Reported measurements

formula, source, electron mobility [cm²/(V s)]
"CdIn2S4 (7.2e+15 carriers per cm³, n-type, Hall, 300 K)", lab-measured, 35
"SnO2 (film, 2.4e+20 carriers per cm³, F-doped, on-line float glass coating)", lab-measured, 30.6
"GaN (film, 3e+18 carriers per cm³, HVPE layer on nitridated sapphire, no buffer, columnar interface region, Hall, 300 K)", lab-measured, 85
"ZnO (film, 1e+17 carriers per cm³, approximate, n-type MOCVD film on Si, Hall)", lab-measured, 0.67